Reported measurements

According to lab measurements, Ca2.93Mn0.03Na0.03Mg0.07Al0.10Ti0.44Fe1.67Si2.74O12 (powder, garnet, Fe2+ at tetrahedral Z site, for Fe, 298 K) has a quadrupole splitting of 1.66 mm/s. In the laboratory, Al6Fe (for Fe) shows a quadrupole splitting of 0.26 mm/s. In the laboratory, EuFeO3 (for Fe, 298 K) shows a quadrupole splitting of 0.02 mm/s. In the laboratory, Fe0.918C0.082 (martensite, Fe nearest neighbour to octahedral C, for Fe, 80 K) shows a quadrupole splitting of 0.15 mm/s.